Measured properties

| compound | hole mobility [cm²/(V s)], experimental |
|---|---|
| GaAs (film, 4.5e+15 carriers per cm³, p-type, unintentionally doped, (111) epitaxial on Verneuil spinel, Hall) | 316 |
| C (diamond, natural IIb, typical crystals, 298 K) | 520 |
| In0.98Mn0.02As (film, 2e+18 carriers per cm³, cyclotron mobility in high magnetic field, p-type, 121 K) | 600 |
| ZnSe (1e+17 carriers per cm³, p-type layer made by P-ion implantation, 298 K) | 6 |
| ZnS (673 K) | 5 |
| Cu2O (cubic, 300 K) | 100 |
| Ge (guide value, pure material, 300 K) | 1900 |
| GaAs (F-43m, zincblende, lattice mobility, 300 K) | 400 |
| ZnTe (F-43m, zincblende, 300 K) | 50 |
| LaCuOSe (nondoped, approximate value) | 8 |
| Ga2O3 (C2/m, film, 5.6e+14 carriers per cm³, β, undoped, p-type, approximate; hole density is at 850 K) | 9.6 |
| GaN (film, 2.2e+17 carriers per cm³, p-type, Mg-doped, MBE-grown, before annealing, Hall, 300 K) | 3.7 |
| Sb2Te3 (1e+20 carriers per cm³, p-type, in the basal plane, Hall, 300 K) | 313 |
| Ge (film, 2e+16 carriers per cm³, p-type epitaxial film 1.5-3 um on Si(100), 295 K) | 600 |
| Si (highest reported, 300 K) | 450 |
| Cu2O | 57 |
| CuIn0.7Ga0.3Se2 (film, 2.4e+19 carriers per cm³, p-type, flash evaporated on GaAs (111)) | 170 |
| InP (298 K) | 200 |
| PbS (film, p-type, thermally evaporated polycrystalline film, Hall) | 2 |
| IrSb3 (1.8e+19 carriers per cm³, skutterudite, 298 K) | 1200 |